Task: give the experimental result for PbMg0.2233Nb0.4467Ti0.33O3 (tetragonal to cubic transition, relaxor).
Answer: ferroelectric Curie temperature 144 °C

Q: What ferroelectric Curie temperature has been measured for BaTiO3 (approximate)?
A: 125 °C.

Q: What ferroelectric Curie temperature has been measured for CsTiOAsO4?
A: 671 °C.

Q: What ferroelectric Curie temperature has been measured for RbH3(SeO3)2?
A: -115 °C.

Task: give the experimental result for Ba0.7Sr0.3TiO3 (ceramic, tetragonal).
Answer: ferroelectric Curie temperature 35 °C

Task: give the experimental result for SrTeO3 (upper transition; ferroelectric only between 312 and 485 C).
Answer: ferroelectric Curie temperature 485 °C

Task: give the experimental result for K0.475Na0.475Li0.05Nb0.95Ta0.05O3 (ceramic, perovskite).
Answer: ferroelectric Curie temperature 427 °C

Q: What ferroelectric Curie temperature has been measured for KNO3 (lower Curie point)?
A: 110 °C.